Values from experiment

Pd (cubic, 298 K) was studied experimentally, and its density equals 12.038 g/cm³.

As measured, PbS (Fm-3m, cubic) is found to have a density of 7.5973 g/cm³.

CaF2 (fluorspar, approximate, natural mineral) was studied experimentally, and its density equals 3.1 g/cm³.

As measured, SiO2 (quartz, natural rose quartz, specific gravity) is found to have a density of 2.65 g/cm³.

ZrO2 was studied experimentally, and its density equals 5.89 g/cm³.

As measured, Co(NH3)6(NO3)3 is found to have a density of 1.8 g/cm³.

As measured, Rb2MnGe3Se8 (orthorhombic, X-ray density) is found to have a density of 4.288 g/cm³.

Na2HAsO4(H2O)12 (monoclinic) was studied experimentally, and its density equals 1.6675 g/cm³.